Values from experiment

Experiment gives Fe (Fm-3m, film, fcc, metastable fcc, epitaxial, high-spin, lattice constant 3.65 A) a saturation moment per atom of 2.5 μB.

Experiment gives CuFe2O4 (spinel, quenched, partially inverse, extrapolated to 0 K, 0 K) a saturation moment per atom of 0.329 μB.